composition, source, formation enthalpy [kJ/mol]
Na2S2O5 (298 K), measured, -1460.7
"SiO2 (chalcedony, derived from solubility measurements, 298 K)", measured, -909.1
"Er(OH)3 (P63/m, D0_19 type, 298 K)", measured, -1425
"Al2O3(H2O)3 (gibbsite (also labelled bayerite), 298.15 K)", measured, -2586.7
PrCl3(H2O)7 (298 K), measured, -3180
PuO2 (298.15 K), measured, -1060
RbH, measured, -54.34
LaF3, measured, -1763.9
Pb(OH)2 (298 K), measured, -515.9
Ga2Se3 (298.15 K), measured, -384
"SnO2 (tetragonal, 298 K)", measured, -580.7
"Tl2S (hexagonal, 298 K)", measured, -95
"Hg2Cl2 (calomel, 298 K)", measured, -265.22
"Sn (grey, relative to white tin, 298 K)", measured, -2
"NaAlSi2O6 (jadeite, 298 K)", measured, -3029.9
ZnAl2O4 (298 K), measured, -2071
"MnAs (kaneite, 298.15 K)", measured, -57.3
Na2S2O3 (298 K), measured, -1123.7
"FeAl2SiO5(OH)2 (chloritoid, 298 K)", measured, -3215.4
"CaTiO3 (perovskite, 298 K)", measured, -1658.5
HgO, measured, -91.3
Ni5Sb2 (β'), measured, -153
Be(OH)2 (298 K), measured, -897.9
SnS2 (298 K), measured, -153.6